[measured] PbS (Fm-3m, rock salt): static permittivity = 169
[measured] KH2PO4 (clamped, along a): static permittivity = 42
[measured] Pb0.95Sr0.05Zr0.53Ti0.47O3 (ceramic, poled, constant stress (eps33T), along poling axis): static permittivity = 1002
[measured] KI (Fm-3m, NaCl type): static permittivity = 5.1
[measured] Ca0.6Sm0.2667TiO3 (ceramic, at 5 GHz): static permittivity = 101
[measured] LiF (at 100 Hz-10 MHz, 298 K): static permittivity = 9
[measured] Ba4La2Ti3Nb2O18 (ceramic, at microwave frequencies): static permittivity = 55.1
[measured] KAl2(AlSi3O10)(OH)2 (muscovite): static permittivity = 7.3
[measured] Ca0.65La0.28Ce0.07Ti0.65Al0.35O3 (ceramic, microwave frequency, sintered at 1325 C): static permittivity = 42.7
[measured] SiO2 (quartz, at 75 cm wavelength, along c): static permittivity = 4.6
[measured] Sr(Al0.5Ta0.5)O3 (cubic perovskite, approximate): static permittivity = 12
[measured] CsBr (Pm-3m, CsCl type): static permittivity = 6.66
[measured] ZnTe (zincblende, clamped): static permittivity = 10.1
[measured] Li2SO4(H2O) (monoclinic, point group 2, constant stress, along Z (33)): static permittivity = 6.5
[measured] Li2SO4(H2O) (component 22, 298 K): static permittivity = 10.3
[measured] TlCl (at 1 MHz): static permittivity = 31.9